Values from experiment

| formula | monoclinic angle β [°], experimental |
|---|---|
| Pb25.7Sn8.3Mn3.4Sb6.4S56.2 (ramosite, pseudo-tetragonal subcell, monoclinic) | 99.1 |
| Ca0.993Zr1.304Ti1.700O7 (zirconolite) | 100.39 |